Na3Fe(CN)6(H2O) (for Fe) | measured | quadrupole splitting 0.38 mm/s
Ca3Fe2(SiO4)3 (Ia-3d, andradite (garnet), octahedral Fe3+ site, for Fe, 77 K) | measured | quadrupole splitting 0.55 mm/s
KFeCr(CN)6 (Fe2+, for Fe) | measured | quadrupole splitting 1.7 mm/s
FeS2 (Pa-3, pyrite, for Fe, 300 K) | measured | quadrupole splitting 0.6 mm/s